Measured properties

| composition | refractive index, experimental |
|---|---|
| AgGaS2 (I-42d, chalcopyrite) | 2.4 |
| CaCO3 (at 500 nm, aragonite, middle principal value) | 1.681 |